{"formula": "KAlSi3O8 (triclinic K-feldspar, diagenetic, natural)", "source": "experimental", "unit cell": "c = 7.208 Å"}
{"formula": "LuMnO3 (hexagonal)", "source": "experimental", "unit cell": "a = 6.046 Å, c = 11.41 Å"}
{"formula": "PbRuO3 (orthorhombic perovskite)", "source": "experimental", "unit cell": "a = 5.562 Å, b = 5.61 Å, c = 7.862 Å"}
{"formula": "NpO2 (Fm-3m, fluorite, 298 K)", "source": "experimental", "unit cell": "a = 5.43 Å"}
{"formula": "LiThF5 (I41/a, tetragonal)", "source": "experimental", "unit cell": "a = 15.1 Å, c = 6.6 Å"}
{"formula": "NaI (Fm-3m, rock salt)", "source": "experimental", "unit cell": "a = 6.47 Å"}
{"formula": "YAuSn (P63/mmc, powder, CaIn2 type)", "source": "experimental", "unit cell": "a = 4.63 Å, c = 7.38 Å"}
{"formula": "K2Ca2Cu(SO4)4(H2O)2 (leightonite)", "source": "experimental", "unit cell": "a = 11.67 Å, b = 16.52 Å, c = 7.492 Å"}